formula & method & activation energy of diffusion [eV] \\
\hline
Ni (below Curie temperature, small H concentration, for H) & experiment & 0.408 \\
GaAs (F-43m, zincblende, for Sn) & experiment & 2.7 \\
Cu0.834Sn0.166 (β, for Sn, 813 to 1008 K) & experiment & 1.22 \\
GaAs (rapid thermal processing, epitaxial layer without cap, for S, 1223 to 1323 K) & experiment & 2.6 \\
Fe (Fm-3m, γ, for C) & experiment & 1.3018 \\
As33S67 (amorphous, film, thermal dissolution of Ag layer, under weak broad-band illumination, for Ag, 372 to 390 K) & experiment & 1.33 \\
Ca0.95Na0.05Al1.95Si2.05O8 (plagioclase, for Mg, along c) & experiment & 2.8813 \\
InSb (for Sn, 658 to 785 K) & experiment & 0.75 \\
Mo (for V, 1803 to 1998 K) & experiment & 4.9 \\
Mg2SiO4 (MgO buffered, for Si, along [100], 1523 to 1793 K) & experiment & 4.3 \\
GaSb (for Ga) & experiment & 3.1 \\
ZnSe (for Zn) & experiment & 3.03 \\